Experimental results

[measured] U (α, 298 K): unit cell = a = 2.854 Å, b = 5.869 Å, c = 4.955 Å
[measured] NaPb3 (Pm-3m, L1_2): unit cell = a = 4.87 Å
[measured] LiFePO4 (olivine): unit cell = a = 10.35 Å, b = 6.02 Å, c = 4.7 Å
[measured] Fe(SO4)(OH)(H2O)2 (parabutlerite): unit cell = a = 20.13 Å, b = 7.38 Å, c = 7.22 Å
[measured] IrPb (P63/mmc, NiAs type, 298 K): unit cell = a = 3.993 Å, c = 5.566 Å
[measured] Ca5Ga2As6 (experimental lattice constants): unit cell = a = 13.224 Å, b = 11.357 Å, c = 4.138 Å
[measured] Al2O3 (η, cubic, spinel-related): unit cell = a = 7.94 Å
[measured] AlCl3 (monoclinic, D0_15 type): unit cell = a = 5.93 Å, b = 10.24 Å, c = 6.14 Å
[measured] Sr8Al12O24S2 (I-43m): unit cell = a = 9.257 Å
[measured] NbC0.95 (Fm-3m, B1 (NaCl type)): unit cell = a = 4.467 Å
[measured] Ho13Zn58 (P63mc, powder, Gd13Zn58 type): unit cell = a = 14.21 Å, c = 13.97 Å
[measured] CsVF4 (tetragonal, 298 K): unit cell = c = 6.58 Å
[measured] Sr(IO3)2(H2O): unit cell = a = 8.9 Å, b = 7.748 Å, c = 9.65 Å
[measured] ZnO (P63mc, powder, wurtzite, calcined at 1100 C): unit cell = c = 5.22 Å
[measured] ThNH (fcc, approximate composition): unit cell = a = 5.6 Å
[measured] YCuAl3 (I4/mmm, BaAl4 type): unit cell = a = 4.22 Å, c = 9.83 Å
[measured] Zr2SC (211 MAX phase): unit cell = a = 3.4 Å, c = 12.13 Å
[measured] Fe0.04V0.96H0.53 (bct): unit cell = b = 3.1 Å, c = 3.3 Å
[measured] Bi2Sr2CuO6 (I4/mmm, pseudo-tetragonal cell): unit cell = c = 24.4 Å
[measured] Sm2CoO4 (Ruddlesden-Popper type): unit cell = a = 5.312 Å, b = 5.363 Å, c = 11.869 Å
[measured] Ho5S7 (monoclinic): unit cell = a = 12.729 Å, b = 3.796 Å, c = 11.515 Å
[measured] Tl2Ba2CaCu2O8: unit cell = a = 3.858 Å
[measured] Al15Mn3Si2 (Pm-3, cubic α(MnSi)): unit cell = a = 12.6 Å
[measured] MgCaZn (P63/mmc, η', hexagonal, metastable precipitate in Mg alloy): unit cell = a = 5.6 Å, c = 10.4 Å
[measured] PrH2 (Fm-3m, fluorite, 298 K): unit cell = a = 5.51 Å
[measured] Ba2SiO4 (orthorhombic): unit cell = b = 10.22 Å
[measured] Na6(Sb12O18)(SbSe3)2 (cetineite, formula omits disordered guest ions and water in channels): unit cell = a = 14.423 Å, c = 5.565 Å
[measured] Sm7Rh3 (P63mc, Th7Fe3 type): unit cell = a = 9.903 Å, c = 6.248 Å
[measured] Co(NH3)6Cl3: unit cell = a = 12.45 Å, b = 21.29 Å, c = 12.73 Å
[measured] KSH (Fm-3m, rock-salt): unit cell = a = 6.6 Å
[measured] Na2B4O5(OH)4(H2O)3 (R32, tincalconite): unit cell = a = 11.12 Å, c = 21.2 Å
[measured] Mn0.87V0.13Al2O4 (Fd-3m, spinel): unit cell = a = 8.296 Å